Experimental results

As measured, TiO (Fm-3m, NaCl type) is found to have a superconducting temperature of 0.58 K.
As measured, SrTiO3 (5e+19 carriers per cm³, La-doped n-type, partly 18O-substituted, maximum of superconducting dome) is found to have a superconducting temperature of 0.6 K.
YBa2Cu3O7 (film, zero resistance, polycrystalline laser-ablated 0.3 um film on sapphire) was studied experimentally, and its superconducting temperature equals 82 K.
As measured, La1.9Ba0.1Cu0.95Ag0.05O4 (onset, oxygen content 4-y) is found to have a superconducting temperature of 34 K.
As measured, MgCNi3 (powder, cubic MgCNi3 type, approximate) is found to have a superconducting temperature of 7 K.
As measured, HfMoNbTiZr (Im-3m, bcc) is found to have a superconducting temperature of 4.1 K.
As measured, YBa2Cu3O7 (slightly oxygen deficient, O7-delta with delta 0.05-0.20) is found to have a superconducting temperature of 90 K.
As measured, Nb3Sn (Pm-3n, film, A15, onset (1% of transition), 99% at 16.4 K, layer formed by Nb-Sn diffusion at 650 C) is found to have a superconducting temperature of 16.9 K.
As measured, Ta2C is found to have a superconducting temperature of 3.26 K.
As measured, YBa2Cu3O7 (film, zero resistance, grown in situ at 700 C with ozone on SrTiO3) is found to have a superconducting temperature of 82 K.
Bi2Pt (Bi2Pt type, hP9) was studied experimentally, and its superconducting temperature equals 0.16 K.
As measured, SrTiO3 (perovskite, Nb-doped) is found to have a superconducting temperature of 0.7 K.